Reported measurements

## U (polycrystal, α, coarse-grain, 300 K)
Measured results
Vickers hardness: 185 kgf/mm²

## W
Measured results
Vickers hardness: 290 kgf/mm²

## Al2O3 (typical approximate value, 298 K)
Measured results
Vickers hardness: 2500 kgf/mm²

## Pd0.953Ru0.047 (polycrystal, annealed 1000 C, air cooled, 5 kg load)
Measured results
Vickers hardness: 152 kgf/mm²

## U (polycrystal, α, alpha-rolled, longitudinal specimen, 10-15 kg load)
Measured results
Vickers hardness: 240 kgf/mm²

## Zn (P63/mmc, hcp, HV0.05, η layer with 0.03 wt% Fe in hot-dip galvanized coating)
Measured results
Vickers hardness: 35 kgf/mm²

## Si3N4 (film, hexagonal)
Measured results
Vickers hardness: 1720 kgf/mm²

## Zr0.92Tm0.08O1.96 (polycrystal, tetragonal, arc-melted, 50 g load, nominal composition)
Measured results
Vickers hardness: 1650 kgf/mm²

## PuCu2
Measured results
Vickers hardness: 250 kgf/mm²

## Ni0.793W0.207 (film, as-electrodeposited, nanocrystalline, 4.7 nm grains)
Measured results
Vickers hardness: 635 kgf/mm²

## Cu (polycrystal, commercial purity)
Measured results
Vickers hardness: 50 kgf/mm²

## Ba8Ag5Si41 (Pm-3n, clathrate-I)
Measured results
Vickers hardness: 770 kgf/mm²

## SiC (film, deposited by activated reactive evaporation)
Measured results
Vickers hardness: 3800 kgf/mm²

## VC (Fm-3m, NaCl type)
Measured results
Vickers hardness: 2010 kgf/mm²

## Zr0.43Al0.57O1.715 (amorphous, approximate, powder compact hot pressed at 600 C and 750 MPa, no hold)
Measured results
Vickers hardness: 170 kgf/mm²

## Pt0.948Ge0.052 (2 wt% solute, solution-treated and water-quenched)
Measured results
Vickers hardness: 265 kgf/mm²

## FeS2 (Pa-3, pyrite, natural, pyrite II, trace Co and Ni)
Measured results
Vickers hardness: 1580 kgf/mm²

## Mo2C (approximate)
Measured results
Vickers hardness: 1570 kgf/mm²

## Cu50Zr45Ag5 (amorphous, bulk metallic glass)
Measured results
Vickers hardness: 599 kgf/mm²

## Sn (298 K)
Measured results
Vickers hardness: 9 kgf/mm²

## Ni70Al20Fe10 (Pm-3m, polycrystal, L12 (γ'), rapidly quenched from melt, as-quenched)
Measured results
Vickers hardness: 300 kgf/mm²

## Al2O3 (R-3c, corundum, HV1, average value)
Measured results
Vickers hardness: 2800 kgf/mm²

## U3Sn7 (average microhardness)
Measured results
Vickers hardness: 195 kgf/mm²

## Zn (polycrystal, annealed)
Measured results
Vickers hardness: 50 kgf/mm²

## Cr3C2 (Pnma, Cr3C2 type)
Measured results
Vickers hardness: 2650 kgf/mm²

## Cr (298 K)
Measured results
Vickers hardness: 200 kgf/mm²

## Pt0.966In0.034 (2 wt% solute, solution-treated and water-quenched)
Measured results
Vickers hardness: 118 kgf/mm²

## Fe2B (microhardness of phase grains in Fe-B alloy)
Measured results
Vickers hardness: 1680 kgf/mm²

## Ti (polycrystal, α, commercially pure, selective laser melted, 100 g load, plane perpendicular to build direction)
Measured results
Vickers hardness: 213.4 kgf/mm²

## VN (microhardness)
Measured results
Vickers hardness: 1500 kgf/mm²

## TaB2
Measured results
Vickers hardness: 2058 kgf/mm²

## BN (cubic, 298 K)
Measured results
Vickers hardness: 6430 kgf/mm²